- SiC (P63mc, 4H, acceptor, shallowest site, for B): defect level above the valence band (experimental) 300 meV
- SiC (P63mc, 6H, acceptor, Si site, for Al): defect level above the valence band (experimental) 240 meV
- ZnSe (acceptor, for As): defect level above the valence band (experimental) 110 meV
- InP (acceptor, for Be): defect level above the valence band (experimental) 41 meV
- GaAs (acceptor, approximate, for Be): defect level above the valence band (experimental) 28 meV
- Ge (acceptor, ionization energy, for Tl): defect level above the valence band (experimental) 13.1 meV
- InSb (acceptor, for Zn): defect level above the valence band (experimental) 8 meV
- GaP (acceptor, for Cu): defect level above the valence band (experimental) 580 meV
- GaAs (acceptor on Ga site, low concentration, for Mg): defect level above the valence band (experimental) 28.8 meV
- InP (acceptor, substitutional on In site, for Mn): defect level above the valence band (experimental) 220 meV
- Ge (acceptor, for Ga): defect level above the valence band (experimental) 11.32 meV
- SiC (P63mc, 4H, acceptor, hexagonal site, for Al, 298 K): defect level above the valence band (experimental) 198 meV
- Ge (Li doped, gamma-irradiated at 280 K, for divacancy-lithium complex): defect level above the valence band (experimental) 100 meV
- GaAs (acceptor on Ga site, ground state, for Mg): defect level above the valence band (experimental) 30 meV
- SiC (6H, acceptor, average, for Al): defect level above the valence band (experimental) 220 meV
- CdTe (acceptor, Te site, hole concentration 2.75e17 cm-3, for N): defect level above the valence band (experimental) 57 meV
- Ge (acceptor, ground state, for In): defect level above the valence band (experimental) 11.4 meV
- ZnSe (acceptor, for Cu): defect level above the valence band (experimental) 750 meV
- GaN (acceptor, approximate, for Mg): defect level above the valence band (experimental) 150 meV
- InN (film, acceptor, from free-to-acceptor emission, Mg about 1.3e17 cm-3, for Mg, 16 K): defect level above the valence band (experimental) 61 meV
- Ge (for Fe): defect level above the valence band (experimental) 340 meV
- Ge (acceptor, ground state, for Ga): defect level above the valence band (experimental) 10.97 meV
- Ge (acceptor, for B): defect level above the valence band (experimental) 10.8 meV
- InP (film, acceptor, approximate activation energy, MBE-grown at high P4 pressure, for Mn): defect level above the valence band (experimental) 280 meV
- ZnO (film, acceptor, for N): defect level above the valence band (experimental) 100 meV
- GaP (for Mn): defect level above the valence band (experimental) 410 meV
- CuInSe2 (film, acceptor, p-type, for Cu on In site): defect level above the valence band (experimental) 80 meV
- Ge (for Au): defect level above the valence band (experimental) 50 meV
- AlN (P63mc, wurtzite, acceptor, approximate, for Mg): defect level above the valence band (experimental) 630 meV
- SiC (6H, acceptor, for Al): defect level above the valence band (experimental) 242 meV
- InSb (shallow acceptor, from absorption edge with assumed gap of 235.7 meV, for Zn or Cd, 10 K): defect level above the valence band (experimental) 7.9 meV
- SiC (R3m, 15R, acceptor, cubic site, for Ga): defect level above the valence band (experimental) 320 meV